Measured properties

composition	refractive index (experimental)
Ca2Mg5Si8O22F2 (at 589 nm, middle principal value)	1.593
K2SO4 (at 589 nm, arcanite, middle principal value)	1.494
HBO2 (I, cubic)	1.619
Sb (film, at 1500 nm, evaporated)	4.5
BaCO3 (Pnma, at 589 nm, witherite, aragonite type, vibration along b, middle principal value)	1.676
Na4BeAlSi4O12Cl (I-4, at 589 nm, tugtupite, along c)	1.502
Al(OH)3 (P21/c, at 589 nm, gibbsite, middle principal value)	1.568
K2Mg(SO4)2(H2O)6 (at 589 nm, schoenite (picromerite), greatest principal value)	1.4755
CdTe (at 10000 nm)	2.674
Sn (at 589 nm, β-Sn (white))	1
KNd(SO4)2(H2O)1 (at 589 nm, least principal value)	1.553
K2FeCl5(H2O) (at 589 nm, erythrosiderite, single tabulated value)	1.75
Cs2Zn(SO4)2(H2O)6 (at 434 nm, middle principal value)	1.5151
AlO(OH) (at 589 nm, least principal value)	1.702
TiO2 (I41/amd, at 589.3 nm, anatase, along c, 298 K)	2.48
Hg2OCl (at 589 nm, middle principal value)	2.64
CaB2(SiO4)2 (at 589 nm, danburite, single value)	1.63
K2TiSi6O15 (at 589 nm, davanite, least principal value)	1.623
NaTm(SO3)2(H2O) (mean refractive index)	1.582
LiGaO2 (at 620 nm, middle principal value)	1.7589
SiO2 (P41212, at 589 nm, low-cristobalite, synthetic, mean index, white light, 298 K)	1.487
SiO2 (quartz, rounded)	1.55
Ag3AsS3 (proustite, along c)	2.739
InN (film, 3e+20 carriers per cm³, at 659 nm, 300 K)	3.12
Al2O3 (R-3c, at 589 nm, corundum, synthetic ruby, along c)	1.762
(CaSO4)2H2O (at 589 nm, bassanite, along c)	1.57
Y3Al5O12 (at 589 nm, garnet)	1.833
CoCl2(H2O)2 (C2/m, at 589 nm, middle principal value)	1.662
Mg6Si4O10(OH)8 (at 589 nm, antigorite, Fe-free end, least principal value)	1.546
Rb2Cr2O7 (at 589 nm, least principal value)	1.712
AgI (at 486 nm)	2.2787
BaB2O4 (at 351 nm, in the basal plane)	1.7069